Al by measurement -> cohesive energy 330 kJ/mol
U (enthalpy of atomization at 298 K, 298 K) by measurement -> cohesive energy 536 kJ/mol
Pt (fcc, heat of sublimation) by measurement -> cohesive energy 565 kJ/mol
Al (standard enthalpy of atomisation, not 0 K energy) by measurement -> cohesive energy 330 kJ/mol
Ag (standard atomisation enthalpy) by measurement -> cohesive energy 285 kJ/mol
C (standard enthalpy of atomization) by measurement -> cohesive energy 717 kJ/mol
Pb (standard enthalpy of atomisation) by measurement -> cohesive energy 196 kJ/mol
Sc (standard enthalpy of atomisation from the element's standard state, not 0 K energy) by measurement -> cohesive energy 378 kJ/mol
C (Fd-3m, diamond, standard enthalpy of atomisation at 298 K, 298 K) by measurement -> cohesive energy 715 kJ/mol
W (Im-3m, bcc, enthalpy of sublimation at 25 C, 298 K) by measurement -> cohesive energy 860 kJ/mol
Dy (enthalpy of atomisation at 298 K, 298 K) by measurement -> cohesive energy 297 kJ/mol
Ba (standard enthalpy of atomization) by measurement -> cohesive energy 175 kJ/mol
Rh (heat of atomisation) by measurement -> cohesive energy 556 kJ/mol
B10H14 (enthalpy of atomisation at 298 K, 298.15 K) by measurement -> cohesive energy 8720 kJ/mol
Ru (sublimation enthalpy to atoms at 298 K, 298 K) by measurement -> cohesive energy 651 kJ/mol
S (0 K) by measurement -> cohesive energy 275 kJ/mol
Sn (enthalpy of atomization at 25 C, 298 K) by measurement -> cohesive energy 302 kJ/mol
Os (enthalpy of atomization at room temperature, 298 K) by measurement -> cohesive energy 789 kJ/mol
Mo (standard sublimation enthalpy, 298 K) by measurement -> cohesive energy 659 kJ/mol
Na (atomisation enthalpy) by measurement -> cohesive energy 107 kJ/mol
Cu (enthalpy of atomisation at 298 K, 298 K) by measurement -> cohesive energy 337 kJ/mol
Ti (enthalpy at 298 K, per formula unit, 298.15 K) by measurement -> cohesive energy 470 kJ/mol
Ag (atomisation enthalpy at 298 K, 298 K) by measurement -> cohesive energy 289 kJ/mol
Te (enthalpy of atomisation at 298.15 K, 298 K) by measurement -> cohesive energy 193 kJ/mol
C (enthalpy of atomization) by measurement -> cohesive energy 714 kJ/mol
Hf (standard enthalpy of atomization at 298 K, 298 K) by measurement -> cohesive energy 619 kJ/mol
Au (enthalpy of atomisation) by measurement -> cohesive energy 366 kJ/mol
Te (standard enthalpy of atomization) by measurement -> cohesive energy 197 kJ/mol
Rb (standard atomization enthalpy at 298 K, not 0 K, 298 K) by measurement -> cohesive energy 81 kJ/mol
Si (enthalpy of atomization) by measurement -> cohesive energy 439 kJ/mol
Tc (sublimation enthalpy) by measurement -> cohesive energy 661 kJ/mol
Li (from thermochemical data, at 0 K, 0 K) by measurement -> cohesive energy 163 kJ/mol